compound, source, heat of adsorption [kJ/mol]
ZnO (for NH3), measured, 115.4
"Ni ((111) face, initial heat, low coverage, for CO)", measured, 111